Values from experiment

SiC (P63mc, 6H, donor, k2 site, for V) | experimental | defect level below the conduction band 1655 meV